composition & method & unit cell \\
\hline
P (red, pseudocubic cell) & experiment & a = 11.31 Å \\
Ba0.6K0.4BiO3 (Pm-3m, polycrystal, cubic perovskite) & experiment & a = 4.285 Å \\